- SiC (P63mc, (0001) face, 4H, n-type, contact sputtered at 200 C, with Pt): Schottky barrier for electrons (measured) 1.39 eV
- SiC (4.8e+15 carriers per cm³, 4H, Ti/Al contact on n-type epilayer, ideality factor 1.12, with Ti, 293 K): Schottky barrier for electrons (measured) 1.2 eV